Experimental results

In the laboratory, CaAl2O4 (monoclinic) shows a linear thermal expansion coefficient of 7.6 10⁻⁶/K.
According to lab measurements, SnO2 (P42/mnm, cassiterite, along a) has a linear thermal expansion coefficient of 4.5 10⁻⁶/K.
In the laboratory, Zr (P63/mmc, alpha, hcp, 293 to 373 K) shows a linear thermal expansion coefficient of 5.8 10⁻⁶/K.
In the laboratory, CaCO3 (aragonite, from polynomial fit to data, along b, 273 K) shows a linear thermal expansion coefficient of 16 10⁻⁶/K.
In the laboratory, CrB2 (along a, 300 to 600 K) shows a linear thermal expansion coefficient of 5 10⁻⁶/K.
According to lab measurements, Hf2InC (along c) has a linear thermal expansion coefficient of 7.6 10⁻⁶/K.
According to lab measurements, Eu (573 K) has a linear thermal expansion coefficient of 19 10⁻⁶/K.
According to lab measurements, KMnF3 (cubic, from smoothed lattice parameters, 293.1 K) has a linear thermal expansion coefficient of 15 10⁻⁶/K.